In the laboratory, Mo (300 K) shows a thermal conductivity of 137.2 W/(m K). According to lab measurements, Cu (pure, 291 K) has a thermal conductivity of 383 W/(m K). According to lab measurements, V has a thermal conductivity of 31.6 W/(m K). In the laboratory, Al2O3 (sapphire, synthetic, 295 K) shows a thermal conductivity of 47 W/(m K). In the laboratory, Al2O3 (ceramic, sintered) shows a thermal conductivity of 30.3 W/(m K). In the laboratory, Mo (1000 K) shows a thermal conductivity of 118 W/(m K). According to lab measurements, MgO (ceramic, 1073 K) has a thermal conductivity of 8.4 W/(m K). According to lab measurements, C (Fd-3m, diamond, type 2A, 298 K) has a thermal conductivity of 2300 W/(m K). According to lab measurements, Nb (373 K) has a thermal conductivity of 53.2 W/(m K). In the laboratory, SiO2 (quartz, in the basal plane, 673 K) shows a thermal conductivity of 2.98 W/(m K). According to lab measurements, ZrN (473 K) has a thermal conductivity of 16.7 W/(m K). According to lab measurements, Fe2O3 (haematite, in the basal plane, 298 K) has a thermal conductivity of 14.7 W/(m K). In the laboratory, Ge (1e+19 carriers per cm³, p-type, In-doped, 77 K) shows a thermal conductivity of 200 W/(m K). In the laboratory, BeO (ceramic, 99.5% pure, 1073 K) shows a thermal conductivity of 29 W/(m K). In the laboratory, Bi2Te2.85Se0.15 (n-type, 260 K) shows a thermal conductivity of 1.1 W/(m K). In the laboratory, Ca1.9Sr0.1FeMoO6 (perovskite, 1250 K) shows a thermal conductivity of 3 W/(m K). In the laboratory, Cu0.706Zn0.294 (polycrystal, annealed) shows a thermal conductivity of 120 W/(m K). According to lab measurements, TeBr4 (298 K) has a thermal conductivity of 0.8 W/(m K). According to lab measurements, ZrN (Fm-3m, rock salt) has a thermal conductivity of 20.9 W/(m K). According to lab measurements, Ni (Fm-3m, fcc, 373 K) has a thermal conductivity of 82.8 W/(m K). In the laboratory, Ce (500 K) shows a thermal conductivity of 15.5 W/(m K). In the laboratory, Al (298 K) shows a thermal conductivity of 250 W/(m K). In the laboratory, NaCl (polycrystal, rock salt pressed at 8000 atm, 83 K) shows a thermal conductivity of 18 W/(m K). In the laboratory, Si3N4 (ceramic, hot-pressed, typical value) shows a thermal conductivity of 30 W/(m K). In the laboratory, Mo (773 K) shows a thermal conductivity of 121 W/(m K). According to lab measurements, Al2O3 (ceramic, 1366 K) has a thermal conductivity of 3.81 W/(m K). According to lab measurements, NaCl (rocksalt, 300 K) has a thermal conductivity of 6.5 W/(m K). In the laboratory, Mg (373 K) shows a thermal conductivity of 167.47 W/(m K). In the laboratory, UO2 (330 K) shows a thermal conductivity of 8.2 W/(m K). In the laboratory, TiC0.93 (295 K) shows a thermal conductivity of 20 W/(m K). In the laboratory, Ba8Ga16Sn30 (Pm-3n, clathrate-I, p-type, 298 K) shows a thermal conductivity of 0.4 W/(m K). In the laboratory, Zr (77 K) shows a thermal conductivity of 37 W/(m K).